AgCl by measurement -> exciton binding energy 0.04 eV
KBr (tightly bound (Frenkel) exciton) by measurement -> exciton binding energy 0.7 eV